- DyAl: Curie-Weiss temperature (experimental) 25 K
- Tb3Al2: Curie-Weiss temperature (experimental) 125 K
- Ti10O19 (Curie-Weiss fit with temperature-independent term, above the transition up to 500 K): Curie-Weiss temperature (experimental) -210.1 K
- NiF2 (tetragonal): Curie-Weiss temperature (experimental) -116 K
- PrIr2Zn19Ga (Fd-3m, CeCr2Al20 type, Curie-Weiss fit above 20 K, 0.1 T): Curie-Weiss temperature (experimental) -5.6 K
- Cr2O3 (α): Curie-Weiss temperature (experimental) -490 K
- Eu1.2Mo6Se8 (Chevrel phase, approximate): Curie-Weiss temperature (experimental) -0.6 K
- EuO: Curie-Weiss temperature (experimental) 79 K
- La0.95Ba0.05Mn0.95Ti0.05O3 (cubic perovskite, approximate, high-temperature modification): Curie-Weiss temperature (experimental) 230 K
- TbNiSi3: Curie-Weiss temperature (experimental) -5 K
- GdCo2Ge2 (I4/mmm): Curie-Weiss temperature (experimental) -39.5 K
- DyNiGe (Pnma, TiNiSi type): Curie-Weiss temperature (experimental) -8.2 K
- Ni50Mn25Ga19Fe6 (microwire, Curie-Weiss fit at 200 Oe): Curie-Weiss temperature (experimental) 392.1 K
- USn3 (Pm-3m, AuCu3 type): Curie-Weiss temperature (experimental) -50 K
- (Ba0.98Sr0.02)4Ir3O10 (along a): Curie-Weiss temperature (experimental) -130 K
- DyH3: Curie-Weiss temperature (experimental) -2 K
- BaCo2P2 (I4/mmm, ThCr2Si2 type, Curie-Weiss fit 200-300 K, along c): Curie-Weiss temperature (experimental) -400 K
- MnAl2O4 (Fd-3m, cubic): Curie-Weiss temperature (experimental) -156 K
- Mn0.47Ga0.53 (273 to 723 K): Curie-Weiss temperature (experimental) -232 K
- TbAl2: Curie-Weiss temperature (experimental) 108 K
- EuLu2S4 (I-43d, Th3P4 type): Curie-Weiss temperature (experimental) 5 K
- MnWO4: Curie-Weiss temperature (experimental) -71.3 K
- Fe0.9355Sn0.0645 (bcc): Curie-Weiss temperature (experimental) 1079.7 K
- NdCu2In (Fm-3m, L2_1 (Heusler)): Curie-Weiss temperature (experimental) -70 K
- Tb0.6Gd0.4Al2: Curie-Weiss temperature (experimental) 130 K
- CuCr2Se3.4Br0.6: Curie-Weiss temperature (experimental) 385 K
- Cr2O3: Curie-Weiss temperature (experimental) -493 K
- CsCrF4: Curie-Weiss temperature (experimental) -104 K
- MnS2: Curie-Weiss temperature (experimental) -590 K
- ZnCr2O4 (spinel): Curie-Weiss temperature (experimental) -380 K
- Ti8Fe3Ru18B8 (fit 200-300 K): Curie-Weiss temperature (experimental) 95 K
- Fe (little V added to suppress gamma phase, fit above 900 C): Curie-Weiss temperature (experimental) 1101 K